Experimental results

[experimental] Nb (Im-3m, bcc, 293 K): heat capacity = 25.4 J/(mol K)
[experimental] CuCr2O4 (298 K): heat capacity = 148.08 J/(mol K)
[experimental] Cu2S (chalcocite, 298 K): heat capacity = 76.32 J/(mol K)
[experimental] Ag (1858 data): heat capacity = 25.7 J/(mol K)
[experimental] Ge (diamond, 298 K): heat capacity = 23.4 J/(mol K)
[experimental] Fe (mean specific heat): heat capacity = 25.1 J/(mol K)
[experimental] Mg2SiO4 (olivine, 298 K): heat capacity = 118 J/(mol K)
[experimental] Pd (298 K): heat capacity = 25.97 J/(mol K)
[experimental] TlCl (Pm-3m, CsCl type (B2), 298 K): heat capacity = 50.92 J/(mol K)
[experimental] GaP: heat capacity = 43.64 J/(mol K)
[experimental] Au (fcc, 293 K): heat capacity = 25.2 J/(mol K)
[experimental] In (face-centred tetragonal): heat capacity = 27.9 J/(mol K)
[experimental] SiO2 (273 K): heat capacity = 40.2 J/(mol K)
[experimental] Fe (Im-3m, α, 298.15 K): heat capacity = 25.06 J/(mol K)
[experimental] Pb: heat capacity = 28.6 J/(mol K)
[experimental] P (yellow phosphorus, 298.15 K): heat capacity = 23.22 J/(mol K)
[experimental] Ag (single value tabulated for 0-400 C): heat capacity = 24.8 J/(mol K)
[experimental] Li2SO4 (298 K): heat capacity = 117.6 J/(mol K)
[experimental] Cr3Si (298 K): heat capacity = 90.4 J/(mol K)
[experimental] Hf (298 K): heat capacity = 25.2 J/(mol K)
[experimental] Pb (mean Cp over the temperature range, 293 to 373 K): heat capacity = 26.9 J/(mol K)
[experimental] Fe0.879Si0.121 (polycrystal, Fe-6.5 wt% Si, rapidly quenched ribbon, 304 K): heat capacity = 28.1 J/(mol K)
[experimental] B (mean over temperature range, 273 to 373 K): heat capacity = 13.8 J/(mol K)
[experimental] Cu (electrotechnical grade, 293 K): heat capacity = 24.5 J/(mol K)
[experimental] Cr (approximate value, 294 K): heat capacity = 23.9 J/(mol K)
[experimental] CaSO4(H2O)2 (273 K): heat capacity = 190.9 J/(mol K)
[experimental] Ba(ClO3)2(H2O) (298.15 K): heat capacity = 211.6 J/(mol K)
[experimental] AlN: heat capacity = 30.4 J/(mol K)
[experimental] La2(SO4)3 (298 K): heat capacity = 280.4 J/(mol K)
[experimental] B (298 K): heat capacity = 11.14 J/(mol K)
[experimental] Pr (298 K): heat capacity = 27.7 J/(mol K)
[experimental] Na2SO4 (298 K): heat capacity = 128 J/(mol K)